Laboratory data

Au (from elastic constants measured near 0 K, elastic) | measured | Debye temperature 165 K
CdTe (F-43m, zinc blende, diffraction, 298 K) | measured | Debye temperature 124 K